{"formula": "CdCr2Se4 (Fd-3m, polycrystal, spinel, isotropic part, for Cd, 4.2 K)", "source": "measured", "hyperfine field [kOe]": 136.2}
{"formula": "Fe3O4 (Fd-3m, spinel, B-site Fe2.5+, surface layers of bulk sample, for Fe)", "source": "measured", "hyperfine field [kOe]": 458.3}
{"formula": "Fe3O4 (inverse spinel, octahedral B site, Fe2.5+, for Fe, 298 K)", "source": "measured", "hyperfine field [kOe]": 453}
{"formula": "MnF2 (internal field, antiferromagnetic state, near 0 K, for F)", "source": "measured", "hyperfine field [kOe]": 40}
{"formula": "Fe3O4 (magnetite, A site Fe3+, for Fe, 82 K)", "source": "measured", "hyperfine field [kOe]": 511}
{"formula": "Er (for Er, 44 K)", "source": "measured", "hyperfine field [kOe]": 5400}
{"formula": "Fe5Sn3 (P63/mmc, B8_2 type, sextet with 54% relative intensity, for Fe, 298 K)", "source": "measured", "hyperfine field [kOe]": 185}
{"formula": "Fe1.05Te (Fe1/2 site, second coordination sphere of excess Fe, for Fe, 4.2 K)", "source": "measured", "hyperfine field [kOe]": 117}
{"formula": "Fe78Si10B12 (amorphous, average of distribution, annealed at 440 C, for Fe, 298 K)", "source": "measured", "hyperfine field [kOe]": 257.8}
{"formula": "La2CuO4 (internal field at La site, antiferromagnetic state, for La)", "source": "measured", "hyperfine field [kOe]": 1}
{"formula": "Fe0.918C0.082 (martensite, Fe with second-nearest-neighbour C, unaged martensite, for Fe)", "source": "measured", "hyperfine field [kOe]": 334}
{"formula": "Fe2.83O4 (Fe3+ A site, for Fe, 298 K)", "source": "measured", "hyperfine field [kOe]": 490}
{"formula": "EuCu2 (for Eu, 4.2 K)", "source": "measured", "hyperfine field [kOe]": 196}
{"formula": "Pd1.5MnSb (low-field pattern of two-pattern fit, area fraction 0.49, for Sb, 100 K)", "source": "measured", "hyperfine field [kOe]": 299}
{"formula": "Na3Fe5O9 (Fe(2) tetrahedral site, extrapolated to 0 K, for Fe, 0 K)", "source": "measured", "hyperfine field [kOe]": 506}
{"formula": "Ni (dilute Co solute in Ni host, for Co, 0 K)", "source": "measured", "hyperfine field [kOe]": 120}
{"formula": "Lu3Fe5O12 (garnet, octahedral site, for Fe, 303 K)", "source": "measured", "hyperfine field [kOe]": 483}
{"formula": "Fe0.75Co0.25TiO3 (ilmenite, for Fe, 4.2 K)", "source": "measured", "hyperfine field [kOe]": 70}
{"formula": "Yb(NO3)3(H2O)6 (paramagnetic, slow relaxation, for Yb, 4.2 K)", "source": "measured", "hyperfine field [kOe]": 3000}
{"formula": "ZnO (Fe3+ impurity in ZnO host, for Fe, 290.4 K)", "source": "measured", "hyperfine field [kOe]": 490}
{"formula": "Na2MnFeF7 (Fe site 2, for Fe, 90 K)", "source": "measured", "hyperfine field [kOe]": 245}
{"formula": "Fe3Si (Fm-3m, D0_3 (AlFe3 type), C site, for Fe, 1.4 K)", "source": "measured", "hyperfine field [kOe]": 338}
{"formula": "YbCl3(H2O)6 (for Yb)", "source": "measured", "hyperfine field [kOe]": 2980}
{"formula": "La0.8Sr0.2Mn0.2Fe0.8O3 (powder, Fe3+ sextet, 19% abundance, for Fe, 150 K)", "source": "measured", "hyperfine field [kOe]": 542}